Experimental results

compound, source, cohesive energy [kJ/mol]
"U (sublimation enthalpy to atoms at 298 K, 298 K)", experimental, 527
Al (extrapolated to the melting point), experimental, 315
"Fe (atomization enthalpy at 298 K, 298 K)", experimental, 416.3
Zr (enthalpy of atomisation), experimental, 610
"P (atomization enthalpy at 298 K, 298 K)", experimental, 316.3
"Pd (standard enthalpy of atomisation at 298.15 K, 298 K)", experimental, 378.2
"Cs (enthalpy of atomization from standard state, 298 K)", experimental, 76
"Re (atomization enthalpy at 298 K, not 0 K, 298 K)", experimental, 774